{"formula": "KMn0.25Ni0.75F3 (Mn fraction 0.25 ± 0.05, possible concentration gradient)", "source": "experimental", "Néel temperature [K]": 229}